Values from experiment

compound, source, work function [eV]
In, experimental, 4.16
Be ((0001) face), experimental, 5.1
"Pt (Fm-3m, fcc (A1))", experimental, 5.32
Si, experimental, 4.37